Values from experiment

## CrN (cubic)
Measured results
thermal conductivity: 12 W/(m K)

## U (P42/mnm, β, 1000 K)
Measured results
thermal conductivity: 43.9 W/(m K)

## Nb (273 to 373 K)
Measured results
thermal conductivity: 58.6 W/(m K)

## MgO (at theoretical density, 373 K)
Measured results
thermal conductivity: 35.98 W/(m K)

## Mo (polycrystal, stress relieved)
Measured results
thermal conductivity: 135 W/(m K)

## Si3N4 (ceramic, hot-pressed, 873 K)
Measured results
thermal conductivity: 22 W/(m K)

## Cu (polycrystal, computed from measured diffusivity, 273 K)
Measured results
thermal conductivity: 402 W/(m K)

## ZrN (Fm-3m, NaCl type)
Measured results
thermal conductivity: 28.2 W/(m K)

## Al2O3 (ceramic, sintered, 2% porosity, 300 K)
Measured results
thermal conductivity: 36 W/(m K)

## KH2PO4 (I-42d)
Measured results
thermal conductivity: 2.1 W/(m K)

## Be (polycrystal, I-70 grade)
Measured results
thermal conductivity: 220 W/(m K)

## C (polycrystal, graphite, pyrolytic graphite, in the basal plane, 2478 K)
Measured results
thermal conductivity: 69.2 W/(m K)

## Si (bulk, approximate value, 300 K)
Measured results
thermal conductivity: 150 W/(m K)

## Cd (293 K)
Measured results
thermal conductivity: 104 W/(m K)

## U (298 K)
Measured results
thermal conductivity: 29 W/(m K)

## CeRu4Sn6 (I-42m, approximate maximum of total conductivity, essentially isotropic, 28 K)
Measured results
thermal conductivity: 6.3 W/(m K)

## Be (1400 K)
Measured results
thermal conductivity: 69 W/(m K)

## SiO2 (amorphous, 373 K)
Measured results
thermal conductivity: 1.48 W/(m K)

## Pu (373 K)
Measured results
thermal conductivity: 8.8 W/(m K)

## Al (high purity, 293 K)
Measured results
thermal conductivity: 237 W/(m K)

## TaC (ceramic, 1400 K)
Measured results
thermal conductivity: 40 W/(m K)

## Al (fcc, 99.996% purity, 298 K)
Measured results
thermal conductivity: 235.2 W/(m K)

## Sm (R-3m, α-Sm type, 298 K)
Measured results
thermal conductivity: 13.3 W/(m K)

## UO2 (ceramic, rough guide value, 673 K)
Measured results
thermal conductivity: 5.5 W/(m K)

## Pu (δ)
Measured results
thermal conductivity: 9.2 W/(m K)

## HfMgMo3O12 (ceramic, approximate value, porous sample corrected to full density, 298 K)
Measured results
thermal conductivity: 1 W/(m K)

## S (orthorhombic, 273 K)
Measured results
thermal conductivity: 0.293 W/(m K)

## CaCO3 (calcite, in the basal plane, 300 K)
Measured results
thermal conductivity: 3.52 W/(m K)

## Bi2Te3 (film, 0.7 at% Ni-doped, electrodeposited, fine-grained)
Measured results
thermal conductivity: 0.76 W/(m K)

## TiO2 (P42/mnm, rutile, in the basal plane, 317 K)
Measured results
thermal conductivity: 7.53 W/(m K)

## Ni0.889Cr0.111 (composition converted from weight %, 293.15 K)
Measured results
thermal conductivity: 17.445 W/(m K)

## In2Se3 (β, 5 nm thick layer, in the basal plane)
Measured results
thermal conductivity: 4 W/(m K)